Measured properties

CdSb was studied experimentally, and its heat of fusion equals 32.6 kJ/mol. BaF2 (cubic) was studied experimentally, and its heat of fusion equals 23.36 kJ/mol. As measured, Co (β (fcc)) is found to have a heat of fusion of 16.192 kJ/mol. NaCl was studied experimentally, and its heat of fusion equals 30.21 kJ/mol. Na2CO3 was studied experimentally, and its heat of fusion equals 30.56 kJ/mol. As measured, PuCl3 (hexagonal) is found to have a heat of fusion of 63.6 kJ/mol.